Zr (β, for H, 1143 to 1373 K) by measurement -> diffusion prefactor D0 0.00735 cm²/s
Pt (chemical diffusion, for H, 873 to 1173 K) by measurement -> diffusion prefactor D0 0.006 cm²/s
Ni0.7918Mn0.1824Sn0.0258 (for Mn) by measurement -> diffusion prefactor D0 37.4 cm²/s
Si (interstitial Cu, for Cu, 273 to 1173 K) by measurement -> diffusion prefactor D0 0.0003 cm²/s
Fe (α (bcc), interstitial diffusion, for C) by measurement -> diffusion prefactor D0 0.0062 cm²/s
Ag0.589Mg0.411 (polycrystal, for Ag, 773 to 973 K) by measurement -> diffusion prefactor D0 0.095 cm²/s
Si (n-type Si, B or B2O3 coated source, for B) by measurement -> diffusion prefactor D0 17.1 cm²/s
Fe0.8386Cr0.1614 (for Fe, 868 to 950 K) by measurement -> diffusion prefactor D0 1.25 cm²/s
Zn (for Zn, in the basal plane, 513 to 691 K) by measurement -> diffusion prefactor D0 0.18 cm²/s
Au (for Au) by measurement -> diffusion prefactor D0 0.03 cm²/s
Fe0.912Cr0.088 (polycrystal, for Fe, 1223 to 1473 K) by measurement -> diffusion prefactor D0 0.069 cm²/s
SiO2 (amorphous, second of two entries, for Au) by measurement -> diffusion prefactor D0 1.52e-07 cm²/s
Ta (Im-3m, bcc, for C) by measurement -> diffusion prefactor D0 0.0067 cm²/s
NiO (for O) by measurement -> diffusion prefactor D0 50 cm²/s
U (γ, chemical diffusion, for Si, 1123 to 1323 K) by measurement -> diffusion prefactor D0 20 cm²/s
CdS (for Ag, 570 to 770 K) by measurement -> diffusion prefactor D0 0.24 cm²/s
Cd (alloy initially 4 at% Hg, for Hg, 429 to 475 K) by measurement -> diffusion prefactor D0 2.6 cm²/s
Ag0.972Sn0.028 (polycrystal, for Ag, 973 to 1123 K) by measurement -> diffusion prefactor D0 0.1 cm²/s
Ti (polycrystal, β, first of two listed Arrhenius terms, for Mn, 1173 to 1873 K) by measurement -> diffusion prefactor D0 0.0061 cm²/s
Au0.83Ag0.17 (110Ag tracer, for Ag, 923 to 1283 K) by measurement -> diffusion prefactor D0 0.09 cm²/s
Fe0.515Cr0.485 (for Fe, 1273 to 1473 K) by measurement -> diffusion prefactor D0 15.8 cm²/s
Th (β, chemical diffusion, 100-400 ppm C, for C, 1713 to 1953 K) by measurement -> diffusion prefactor D0 0.022 cm²/s
MgO (tracer, doped with 380 ppm Li, pO2 1 torr, for O, 1313 to 1423 K) by measurement -> diffusion prefactor D0 1.4e-11 cm²/s
InAs (for Se) by measurement -> diffusion prefactor D0 12.55 cm²/s
Si (neutral defect component, equilibrium, for P) by measurement -> diffusion prefactor D0 3.85 cm²/s
Fe (for C, 1073 to 1673 K) by measurement -> diffusion prefactor D0 0.15 cm²/s
Au (for Au, 700 to 1050 K) by measurement -> diffusion prefactor D0 0.091 cm²/s
Ni (for H, 358 to 438 K) by measurement -> diffusion prefactor D0 0.002 cm²/s
Ag0.9858Sb0.0142 (for Ag, 841 to 1164 K) by measurement -> diffusion prefactor D0 0.275 cm²/s
Nb (dilute, for Fe, 1673 to 2323 K) by measurement -> diffusion prefactor D0 1.5 cm²/s
Fe (α, for H) by measurement -> diffusion prefactor D0 0.00078 cm²/s
Ca5(PO4)3F (fluorapatite, chemical diffusion from silicate melt, mean of directions, for Sr, 1173 to 1523 K) by measurement -> diffusion prefactor D0 412 cm²/s